Researchers measured NaIn(WO4)2 (X-ray density) and found that its density is 7.14 g/cm³.

Researchers measured BaNd2Al2B12O25 (P-62m, hexagonal, calculated from X-ray cell) and found that its density is 3.72 g/cm³.